Measurements on U (α (orthorhombic), 293 K) yield a density of 19.1 g/cm³.
By experiment, one obtains for NbC (cubic face-centered) a density of 7.8 g/cm³.
Measurements on Zn2SiO4 (willemite, synthetic, flux grown) yield a density of 4.25 g/cm³.
By experiment, one obtains for Ca5(SiO4)2CO3 (P21/c, spurrite) a density of 3 g/cm³.
By experiment, one obtains for SrMn0.5Re0.5O3 (perovskite, from unit-cell volume) a density of 6.62 g/cm³.
Measurements on Tm (hexagonal close packed, 293 K) yield a density of 9.346 g/cm³.
By experiment, one obtains for CoCl2 (hexagonal, 298 K) a density of 3.36 g/cm³.
By experiment, one obtains for NiSi2 (Fm-3m, cubic, calculated from X-ray lattice constants) a density of 4.8 g/cm³.
Measurements on NiSb (breithauptite, X-ray density) yield a density of 8.639 g/cm³.
Measurements on GaP (polycrystal) yield a density of 4.125 g/cm³.
Measurements on OsS2 (Pa-3, erlichmanite, pyrite type) yield a density of 9.52 g/cm³.
Measurements on Pt (specific gravity relative to water) yield a density of 21.4 g/cm³.
By experiment, one obtains for AlO(OH) (diaspore, natural, about 1.6% SiO2 and 1.4% Fe2O3) a density of 3.39 g/cm³.
By experiment, one obtains for Ca5Si6O16(OH)2 (C2/c, clinotobermorite 9 Å, MDO1, monoclinic) a density of 2.864 g/cm³.
By experiment, one obtains for Na3(NO3)(SO4)(H2O) (P21/m, darapskite, measured specific gravity) a density of 2.2 g/cm³.
Measurements on Fe3S4 (Fd-3m, greigite, calculated from unit cell) yield a density of 4.079 g/cm³.
By experiment, one obtains for CaBa(CO3)2 (barytocalcite, calculated from X-ray cell) a density of 3.65 g/cm³.
By experiment, one obtains for Sc (298 K) a density of 3.016 g/cm³.
Measurements on Na4(UO2)(CO3)3 (čejkaite) yield a density of 3.67 g/cm³.
Measurements on Fe0.5Mn0.5WO4 (P2/c, wolframite, X-ray density, 298 K) yield a density of 7.376 g/cm³.
By experiment, one obtains for Cu5DyS4 (hexagonal) a density of 5.45 g/cm³.
Measurements on NpF3 (hexagonal) yield a density of 8.95 g/cm³.
Measurements on NbV2O5F (P42/mnm, rutile, directly observed density) yield a density of 4.94 g/cm³.
Measurements on BN (P63/mmc, hexagonal, theoretical (X-ray) density) yield a density of 2.27 g/cm³.
By experiment, one obtains for Se (hexagonal (gray)) a density of 4.79 g/cm³.
By experiment, one obtains for BaSO4 (baryte, specific gravity) a density of 4.45 g/cm³.
By experiment, one obtains for KNO2 (from specific gravity, 293 K) a density of 1.9 g/cm³.
Measurements on Gd3Ga5O12 (Ia-3d, garnet) yield a density of 7.088 g/cm³.
By experiment, one obtains for VN (cubic) a density of 6.04 g/cm³.
By experiment, one obtains for MnO2 (298 K) a density of 4.9 g/cm³.
By experiment, one obtains for PbO2 (P42/mnm, plattnerite) a density of 9.6 g/cm³.
By experiment, one obtains for Ti (298 K) a density of 4.542 g/cm³.